Values from experiment

According to lab measurements, Li3Pb (cubic fcc) has a unit cell of a = 6.687 Å. In the laboratory, Ti2N0.52 (P-3m1, ordered hexagonal, after hydrogen evacuation at 370 C) shows a unit cell of a = 2.956 Å, c = 4.765 Å. In the laboratory, KFeF3 (Pm-3m, cubic perovskite) shows a unit cell of a = 4.122 Å. In the laboratory, Rh2FeSb (tetragonally distorted Heusler, axis of the distorted Heusler cell) shows a unit cell of a = 5.75 Å. In the laboratory, Cu7Sn3S10 (tetragonal) shows a unit cell of a = 5.416 Å, c = 10.832 Å. According to lab measurements, CeRh3 (Pm-3m, Cu3Au type) has a unit cell of a = 4.023 Å. In the laboratory, MgAl2O4 (F-43m, spinel) shows a unit cell of a = 8.086 Å. In the laboratory, Na7Np6F31 (R-3) shows a unit cell of c = 9.728 Å. According to lab measurements, CdS (cubic) has a unit cell of a = 5.81 Å. According to lab measurements, GeP (ZnS structure, phase synthesised at high pressure) has a unit cell of a = 5.463 Å. In the laboratory, NdBa2Cu3O6.85 (powder, orthorhombic) shows a unit cell of a = 3.869 Å, c = 11.748 Å. In the laboratory, Ga0.935Sb0.065N (P63mc, film, wurtzite) shows a unit cell of a = 3.212 Å, c = 5.23 Å. According to lab measurements, Bi10.1Co15.9O40 (I23, powder, γ-Bi2O3-like (bcc), oxygen content 40-δ) has a unit cell of a = 10.138 Å. According to lab measurements, GaN (P63mc, film, wurtzite, anisotropically strained a-plane film, out-of-plane a, grown at 1145 C) has a unit cell of a = 3.194 Å. According to lab measurements, Tl7.5Sn2.5Te6 (tetragonal) has a unit cell of a = 8.838 Å, c = 13.059 Å. According to lab measurements, SrWO4 (I41/a, H0_4 type) has a unit cell of a = 5.41 Å, c = 11.92 Å. According to lab measurements, ZnIn2S4 (polytype VIa) has a unit cell of c = 74.04 Å. According to lab measurements, MgSc (Pm-3m, CsCl type, stoichiometric composition) has a unit cell of a = 3.597 Å. According to lab measurements, InN has a unit cell of a = 3.536 Å. In the laboratory, Pt3O4 (Pm-3n) shows a unit cell of a = 5.58 Å. In the laboratory, NaLaMgWO6 (A- and B-site ordered double perovskite) shows a unit cell of a = 7.807 Å, b = 7.816 Å, c = 7.898 Å. In the laboratory, Re2O7 (powder) shows a unit cell of b = 5.48 Å, c = 12.5 Å. According to lab measurements, CsPb2Bi3Te7 (orthorhombic, 170 K) has a unit cell of a = 4.405 Å, b = 32.799 Å, c = 12.667 Å. In the laboratory, Cu2S (high-digenite, cubic, form I, 738 K) shows a unit cell of a = 5.725 Å.